Researchers measured Ca (α, 298.15 K) and found that its heat capacity is 6.26 cal/(mol K). Researchers measured UO3 (probably form III, 300 K) and found that its heat capacity is 20.3 cal/(mol K). When AlN (298 K) is measured, the heat capacity is 7.204 cal/(mol K). When NbB1.963 (293 K) is measured, the heat capacity is 11.42 cal/(mol K).